Reported measurements

composition	saturation magnetisation (experimental) [T]
SmFe11Ti (298 K)	1.15
Ni0.8Co0.2 (fcc)	0.91
Y1.64Eu0.10Lu0.30Ca0.96Fe4.04Ge0.96O12 (Ia-3d, film, garnet, nominal composition, LPE film)	0.0168
(MnO)0.304(MgO)0.251(Fe2O3)0.444 (ceramic, sintered sphere, extrapolated to infinite field, 77 K)	0.44
La0.70Sr0.30MnO3 (rhombohedral)	0.55
BaFe12O19 (P63/mmc, film, M-type hexaferrite, epitaxial film by alternating-target laser ablation, annealed at 1050 C)	0.46
Ni50.3Mn28.5Ga21.2 (14M martensite)	0.577
Ni0.8015Fe0.1678W0.0307	0.72
Mg1.0Mn0.1Al0.2Fe1.70O4 (ceramic, 298 K)	0.135
Gd2Fe14B (290 K)	0.862
Gd0.7Y2.3Fe3.9Ga1.1O12 (film, garnet, epitaxial on (111) GGG, nominal composition)	0.01
Ni0.8059Fe0.1694Mo0.0247	0.8